Laboratory data

Ca6Th4(SiO4)6O2 (along a, 573 K) | experimental | linear thermal expansion coefficient 9.1 10⁻⁶/K
Ga2O3 (β, along [001], 1200 K) | experimental | linear thermal expansion coefficient 6.3 10⁻⁶/K
Y3Al5O12 (garnet) | experimental | linear thermal expansion coefficient 9.1 10⁻⁶/K
Er (P63/mmc, polycrystal, hcp) | experimental | linear thermal expansion coefficient 11 10⁻⁶/K
Li (polycrystal, 273 to 373 K) | experimental | linear thermal expansion coefficient 47 10⁻⁶/K
Sc (along a, 1200 K) | experimental | linear thermal expansion coefficient 12 10⁻⁶/K
Pt (polycrystal, 99.8% purity, 293 K) | experimental | linear thermal expansion coefficient 8.8 10⁻⁶/K
Mo (Im-3m, bcc, 800 K) | experimental | linear thermal expansion coefficient 5.7 10⁻⁶/K